KCl (298 K) | measured | unit cell a = 6.29 Å
NiFe2O4 (cubic cell) | measured | unit cell a = 8.34 Å
Te (hexagonal) | measured | unit cell a = 4.46 Å, c = 5.92 Å
CuCl (F-43m, zincblende, 298 K) | measured | unit cell a = 5.41 Å
Sb2O4 (orthorhombic) | measured | unit cell a = 4.8 Å, b = 5.42 Å, c = 11.76 Å
CuPb2(AsO4)(SO4)(OH) (arsentsumebite, setting with a < c) | measured | unit cell a = 7.8 Å, b = 5.89 Å, c = 8.96 Å
Ni10P3Sn (T1, Ni10P3Sn type) | measured | unit cell c = 9.61 Å
ZnNH4PO4 (tridymite-like, monoclinic) | measured | unit cell a = 8.96 Å, b = 5.44 Å, c = 8.78 Å
BaZn13 (cF112) | measured | unit cell a = 12.35 Å
PbBi2Ta2O9 | measured | unit cell c = 25.3 Å
Ga3Ho (P63/mmc, β, RhNi2Ta type) | measured | unit cell a = 6.16 Å, c = 23.04 Å
ZrCo2 (Fd-3m, C15) | measured | unit cell a = 6.9 Å
GdSrAlO4 (I4/mmm, K2NiF4 type) | measured | unit cell a = 3.7 Å, c = 12.36 Å
FeNi (P4/mmm, tetrataenite, tetraauricupride type, primitive tetragonal cell, Z=1) | measured | unit cell a = 2.53 Å, c = 3.58 Å
Th0.96Ce0.04O2 (Fm-3m, powder, fluorite, 293 K) | measured | unit cell a = 5.59 Å
InNCe3 (Pm-3m, cubic antiperovskite) | measured | unit cell a = 5.04 Å
K4Al2Nb35O70 (P-3) | measured | unit cell a = 7.82 Å, c = 26.32 Å
SrBi2Nb2O9 (ceramic, orthorhombic Aurivillius) | measured | unit cell a = 5.51 Å, b = 5.51 Å, c = 25.02 Å
GaS (P63/mmc, GaS type) | measured | unit cell a = 3.59 Å
ReI (powder, simple cubic) | measured | unit cell a = 9.33 Å
CaF2 (powder) | measured | unit cell a = 5.46 Å
Bi3Se2Te (film, nanocrystalline PLD film grown at 250 °C) | measured | unit cell c = 23.2 Å
ZnCl2 (P42/nmc, γ) | measured | unit cell a = 3.7 Å, c = 10.67 Å
Bi4V2O11 (I4/mmm, γ, tetragonal, 885 K) | measured | unit cell a = 3.99 Å, c = 15.42 Å